Values from experiment

By experiment, one obtains for UAl0.752Fe1.248 (P63/mmc, MgZn2 type (C14)) a unit cell of a = 5.18 Å, c = 8.08 Å.
Measurements on Ho2Si2O7 (powder, type E (orthorhombic)) yield a unit cell of a = 13.793 Å, b = 5.037 Å, c = 8.252 Å.
By experiment, one obtains for La0.7Ba0.285Ca0.015MnO3 (R-3c, polycrystal, rhombohedral perovskite) a unit cell of a = 5.543 Å, c = 13.522 Å.
Measurements on Zr5Ge3 (P63/mcm, Mn5Si3 type) yield a unit cell of a = 7.993 Å, c = 5.597 Å.
By experiment, one obtains for GdCo12B6 (R-3m, SrNi12B6 type, 298 K) a unit cell of c = 7.435 Å.
Measurements on NdBO3 (triclinic) yield a unit cell of a = 6.3 Å, b = 6.548 Å, c = 6.549 Å.
By experiment, one obtains for Al7N5O3 (21R) a unit cell of c = 57.374 Å.
By experiment, one obtains for FeVO4 (FeVO4-I, triclinic) a unit cell of a = 6.719 Å, b = 8.06 Å, c = 9.254 Å.
By experiment, one obtains for Na2Ga2SnS6 (α, orthorhombic) a unit cell of c = 7.282 Å.
Measurements on Br (I2 type, solid below -7.25 C) yield a unit cell of a = 6.68 Å, b = 4.49 Å, c = 8.74 Å.
Measurements on SbSBr (orthorhombic, ferroelectric, Pna21 setting) yield a unit cell of a = 8.168 Å, b = 9.7 Å, c = 3.942 Å.
Measurements on AgAlO2 (R-3m) yield a unit cell of a = 2.89 Å, c = 18.27 Å.
By experiment, one obtains for Mg2Y8Si6O26 (apatite) a unit cell of a = 9.31 Å, c = 6.64 Å.
Measurements on TiBP2O7(OH)3 (tetragonal) yield a unit cell of a = 6.313 Å, c = 16.446 Å.
Measurements on Mg7SiB2N8 (orthorhombic high-pressure modification) yield a unit cell of a = 5.38 Å, b = 3.155 Å, c = 11.252 Å.
Measurements on (NH4)2CrO4 yield a unit cell of b = 6.294 Å.
Measurements on LiTbS2 (Fm-3m, NaCl type, cations statistically distributed) yield a unit cell of a = 5.505 Å.
By experiment, one obtains for KMg3AlSi3O10(OH)2 (P3112, phlogopite 3T) a unit cell of c = 30.06 Å.
Measurements on TlBa2CaCu2O7 (P4/mmm, tetragonal) yield a unit cell of a = 3.847 Å, c = 12.771 Å.
Measurements on Nd2Ni5B4 (cell setting with beta 136.73 deg, 298 K) yield a unit cell of c = 8.016 Å.
By experiment, one obtains for LiBH4 (orthorhombic, 298 K) a unit cell of a = 7.18 Å, b = 4.43 Å, c = 6.8 Å.
By experiment, one obtains for Bi7Fe2Ti2O17Cl (powder, orthorhombic Sillén–Aurivillius) a unit cell of a = 5.508 Å, b = 5.481 Å, c = 26.593 Å.
Measurements on B (tetragonal II) yield a unit cell of a = 8.57 Å.
Measurements on As2Te3 (monoclinic) yield a unit cell of a = 14.339 Å, b = 4.006 Å, c = 9.873 Å.
By experiment, one obtains for RbCd(NO2)3 (Pm-3m, perovskite) a unit cell of a = 5.38 Å.
By experiment, one obtains for Li(VO)(PO4) (β) a unit cell of a = 7.444 Å, b = 6.3 Å, c = 7.174 Å.
By experiment, one obtains for SrPb3 (tetragonal) a unit cell of a = 4.955 Å, c = 5.025 Å.
Measurements on Tb2O2S (P-3m1, La2O3 type) yield a unit cell of a = 3.825 Å, c = 6.626 Å.
Measurements on Tm2Rh3Ge5 (Lu2Co3Si5 type) yield a unit cell of a = 9.903 Å, b = 12.009 Å, c = 5.781 Å.
By experiment, one obtains for K0.5Bi0.5TiO3 (powder, tetragonal perovskite) a unit cell of a = 3.918 Å, c = 4.013 Å.
Measurements on LaBO3 (H-LaBO3 (high-temperature, monoclinic)) yield a unit cell of a = 6.348 Å, b = 5.084 Å, c = 4.186 Å.
By experiment, one obtains for Tl2Ba2CuO6 (Tl-2201, self-flux grown, nominal oxygen content) a unit cell of a = 3.87 Å.